| composition | refractive index, measured |
|---|---|
| BaF2 (at 5000 nm) | 1.4 |
| RbTiOPO4 (at 577 nm, greatest principal value, 298 K) | 1.9 |
| Al2Si2O5(OH)4 (at 589 nm, nacrite, single value for birefringent mineral) | 1.6 |
| CaFeSiO4 (at 589 nm, middle principal value) | 1.7 |
| AlN (at photon energy near the band gap) | 2.7 |
| CaSiO3 (at 589 nm, α, pseudowollastonite, greatest principal value) | 1.7 |
| Ca8H2(PO4)6(H2O)5 (at 589 nm, octacalcium phosphate, middle principal value) | 1.6 |
| CoSO4(H2O)5 (at 589 nm, cobalt-chalcanthite, triclinic (?), least principal value) | 1.5 |